Experimental results

formula	bond length (experimental) [Å]
Li2ThN2 (P-3, shortest of four Li-N distances, from the X-ray structure, for Li-N)	2
ErGa4Ti2 (I4/mmm, powder, YbMo2Al4 type, for Er-Ti)	3.62
Hf3Ni2Si3 (Cmcm, orthorhombic, for Ni-Ni)	2.99
NaCl (for Na-Cl, 300 K)	2.83
NiWO4 (P2/c, wolframite, four shorter bonds of distorted octahedron, for W-O)	1.79
KCoF3 (Pm-3m, cubic perovskite, for Co-F)	2.035
NaCu(CN)2(H2O)2 (within the polymeric chain, for Cu-N)	2.05
Na4OI2 (I4/mmm, anti-K2NiF4 type, for Na-I)	3.249